Experimental results

Experiments find that LiAl11O17 (P63/mmc, β-alumina, for Li, in the basal plane, 473 to 673 K) has a diffusion prefactor D0 of 0.00145 cm²/s.
Experiment gives ZrC (for C, 1923 to 2273 K) a diffusion prefactor D0 of 10 cm²/s.
Experiment gives GaAs (low zinc concentration, for Zn) a diffusion prefactor D0 of 0.25 cm²/s.
Experiments find that PbS (Pb excess 1e18 per cm3, n-type, for Pb, 773 to 1073 K) has a diffusion prefactor D0 of 2.5e-05 cm²/s.